The band gap of CuNbO3 (monoclinic) is 2.0 eV. For YPO4, the band gap is 8.1 eV. With a band gap of around 2.4 eV, CuTa2O6 is a semiconductor. The accepted value for the band gap of Gd3Ga5O12 is 5.7 eV.